By experiment, one obtains for CaFeSi2O6 (C2/c, hedenbergite, along a*, 297 to 1273 K) a linear thermal expansion coefficient of 4.8 10⁻⁶/K.
By experiment, one obtains for ThO2 (ceramic, 1273 K) a linear thermal expansion coefficient of 9.31 10⁻⁶/K.
Measurements on ThO2 (293 K) yield a linear thermal expansion coefficient of 7.3 10⁻⁶/K.
By experiment, one obtains for KI (Fm-3m, NaCl structure, 283 K) a linear thermal expansion coefficient of 40 10⁻⁶/K.